Na8(SO4)(H2O)Si6Al6O24 (P-43n, nosean) | measured | unit cell a = 9.09 Å
USnPt (F-43m, MgAgAs type) | measured | unit cell a = 6.617 Å
TmNiIn (P-62m, Fe2P type) | measured | unit cell a = 7.426 Å, c = 3.704 Å
Bi (R-3m, A7, hexagonal axes) | measured | unit cell a = 4.535 Å, c = 11.814 Å
Co3O4 (Fd-3m, spinel) | measured | unit cell a = 8.126 Å
CoSO4(H2O)6 (moorhouseite) | measured | unit cell a = 10 Å, b = 7.2 Å, c = 24.3 Å
LiH (Fm-3m, rock-salt, 6LiH isotopic composition, 298 K) | measured | unit cell a = 4.085 Å
Ag2In2SiS6 (monoclinic) | measured | unit cell c = 12.126 Å
TbCo3B2 (P6/mmm, 298 K) | measured | unit cell c = 3.005 Å
FeGe (P6/mmm, hexagonal) | measured | unit cell c = 4.055 Å
Cu9Fe9S16 (mooihoekite, tetragonal) | measured | unit cell a = 10.585 Å, c = 5.383 Å
Be (P63/mmc, hcp, 298 K) | measured | unit cell a = 2.29 Å, c = 3.58 Å
SiO2 (P41212, α-cristobalite) | measured | unit cell a = 4.957 Å, c = 6.89 Å
Sr(Fe0.5Ta0.5)O3 (tetragonal perovskite) | measured | unit cell a = 3.96 Å, c = 3.981 Å
Ti2GeC (P63/mmc, 298 K) | measured | unit cell a = 3.078 Å, c = 12.934 Å
Cu2ZnSiSe4 | measured | unit cell a = 7.83 Å, b = 6.73 Å, c = 6.44 Å